Values from experiment

[experimental] In(OH)3 (at 589 nm, dzhalindite, cubic): refractive index = 1.716
[experimental] Ge2Sb2Te5 (amorphous, film, at 780 nm, 298 K): refractive index = 4.7
[experimental] ZnS (at 10600 nm, cubic): refractive index = 2.16
[experimental] ZnS (F-43m, at 687 nm, zincblende): refractive index = 2.3348
[experimental] Na(NH4)HPO4(H2O)4 (at 589 nm, stercorite, middle principal value, 298 K): refractive index = 1.441
[experimental] Ge (Fd-3m, diamond): refractive index = 3.994
[experimental] K2UF6 (at 589 nm, greatest principal value): refractive index = 1.512
[experimental] H3BO3 (at 589 nm, triclinic, middle principal value, 298 K): refractive index = 1.461
[experimental] Ca6Si3O11(OH)2 (P-1, at 589 nm, dellaite, synthetic, least principal value): refractive index = 1.65
[experimental] LiNbO3 (R3c, at 1200 nm, in the basal plane, 298 K): refractive index = 2.2291
[experimental] NdSF (at 589 nm, middle principal value): refractive index = 2.04
[experimental] Pb (Fm-3m, at 589 nm, fcc): refractive index = 2.01
[experimental] KCl (Fm-3m, at 1256 nm, sylvine, 291 K): refractive index = 1.4778
[experimental] AgCl (visible, rounded): refractive index = 2
[experimental] Hg2Cl2 (β, tetragonal, in the basal plane): refractive index = 1.96
[experimental] PbSbO2Cl (at 671 nm, nadorite, lithium light): refractive index = 2.35